Values from experiment

Task: give the experimental result for Pb(Mg0.3333Nb0.6667)0.67Ti0.33O3 (constant electric field, poled).
Answer: elastic constant C44 69 GPa

Task: give the experimental result for InSb (I, 600 K).
Answer: elastic constant C44 29.58 GPa

Task: give the experimental result for Fe0.704Cr0.202Ni0.094 (fcc).
Answer: elastic constant C44 126.2 GPa

Task: give the experimental result for RbF.
Answer: elastic constant C44 9.1 GPa

Q: What elastic constant C44 has been measured for Mo (bcc, 298 K)?
A: 108.9 GPa.

Task: give the experimental result for ZnO (P63mc, wurtzite).
Answer: elastic constant C44 42 GPa

Task: give the experimental result for GaP (cubic, 298 K).
Answer: elastic constant C44 71.6 GPa

Q: What elastic constant C44 has been measured for W (adiabatic, 300 K)?
A: 160.7 GPa.

Task: give the experimental result for TiO2 (rutile).
Answer: elastic constant C44 123.8 GPa

Q: What elastic constant C44 has been measured for Mg (adiabatic, 298 K)?
A: 16.39 GPa.

Q: What elastic constant C44 has been measured for Au (Fm-3m, fcc, 100 K)?
A: 44.46 GPa.

Q: What elastic constant C44 has been measured for BaTiO3?
A: 61 GPa.

Task: give the experimental result for Li (78 K).
Answer: elastic constant C44 10.77 GPa

Q: What elastic constant C44 has been measured for Cu?
A: 72.57 GPa.

Q: What elastic constant C44 has been measured for Au (Fm-3m, A1, adiabatic, 298 K)?
A: 42 GPa.

Q: What elastic constant C44 has been measured for FeS2 (Pa-3, pyrite, 301 K)?
A: 106.8 GPa.